Experimental results

AuSb2 (aurostibite) | measured | density 9.98 g/cm³
Ir (wrought metal) | measured | density 22.65 g/cm³
CaTiO3 (Pnma, perovskite, orthorhombic (Pcmn), 298 K) | measured | density 4.0439 g/cm³
Ba3Co2Fe24O41 | measured | density 5.33 g/cm³
AgGaGe2Se6 (orthorhombic) | measured | density 4.9592 g/cm³
Ba2ZnSi2O7 (Eu-doped) | measured | density 4.75 g/cm³
Li4SiO4 (pseudohexagonal) | measured | density 2.326 g/cm³
(NH4)2SO4 (mascagnite) | measured | density 1.76 g/cm³
KCl (sylvite, specific gravity, rounded) | measured | density 2 g/cm³
Ca2FeMn4Zn2Si2O10(OH)8 (C2, franklinfurnaceite, measured specific gravity) | measured | density 3.66 g/cm³
K2SO4 (293 to 298 K) | measured | density 2.67 g/cm³
Zn(BrO3)2(H2O)6 | measured | density 2.566 g/cm³
HfAl3 | measured | density 6.31 g/cm³
Xe2F11(AuF6) (orthorhombic) | measured | density 4.24 g/cm³
MgSiO3 (enstatite, initial density before shock) | measured | density 3.19 g/cm³
Te (metallic, 298 K) | measured | density 6.24 g/cm³